Measured properties

formula, source, density [g/cm³]
Na2HPO4(H2O)12 (85 K), experimental, 1.5446
"Ag3AuSe2 (I4132, fischesserite, calculated from X-ray cell)", experimental, 9.05
"PbFe2(AsO4)2(OH)2 (Cccm, carminite)", experimental, 5.46
Mg2SiO4 (orthorhombic), experimental, 3.22
"BaAl2(CO3)2(OH)4(H2O) (Pnma, dresserite)", experimental, 2.96
SrO (298 K), experimental, 5.009
Ba3Co2Fe24O41 (Z-type hexagonal ferrite), experimental, 5.35
"SrCu2O2 (I41/amd, X-ray density)", experimental, 5.54
Cu4Te3 (rickardite), experimental, 7.5
SiC (293 K), experimental, 3.17
Ga2Br4, experimental, 3.471
SiO2 (α quartz), experimental, 2.651
"PbS (Fm-3m, galena, approximate specific gravity)", experimental, 7.4
"C (graphite, whisker, printed as specific gravity)", experimental, 2.2
Sr(NO3)2 (293 K), experimental, 2.989
"ZnGa2S4 (direct experimental density, not x-ray)", experimental, 3.75